Reported measurements

In the laboratory, Ag (silver, 298 K) shows an elastic constant C12 of 92 GPa.
According to lab measurements, W (298 K) has an elastic constant C12 of 200 GPa.
According to lab measurements, (ZrO2)0.879(Y2O3)0.121 (cubic) has an elastic constant C12 of 105 GPa.
According to lab measurements, NaF (4 K) has an elastic constant C12 of 23 GPa.
In the laboratory, Na2Al2Si3O10(H2O)2 (natrolite) shows an elastic constant C12 of 26 GPa.
According to lab measurements, Dy (hexagonal, 298 K) has an elastic constant C12 of 26 GPa.
According to lab measurements, W (cubic, 297 K) has an elastic constant C12 of 204 GPa.
According to lab measurements, LiNbO3 (R3c) has an elastic constant C12 of 53 GPa.
In the laboratory, Ni (fcc) shows an elastic constant C12 of 151 GPa.
In the laboratory, Fe (298 K) shows an elastic constant C12 of 134 GPa.
According to lab measurements, InN (P63mc, wurtzite, 300 K) has an elastic constant C12 of 104 GPa.
In the laboratory, MgSiO3 (orthorhombic perovskite) shows an elastic constant C12 of 117 GPa.
According to lab measurements, LiH (adiabatic, 7Li isotope, 0 K) has an elastic constant C12 of 14 GPa.
According to lab measurements, SiO2 (Fd-3, dodecasil-3C) has an elastic constant C12 of 11 GPa.
In the laboratory, CdSe (P63mc, wurtzite, adiabatic, 298 K) shows an elastic constant C12 of 46 GPa.
In the laboratory, Ta (bcc) shows an elastic constant C12 of 157 GPa.